CsCdGdSe3 is characterized by a forbidden gap of 2.6 eV.

Cs2SnS14 is a semiconductor. Its forbidden gap is 2.44 eV.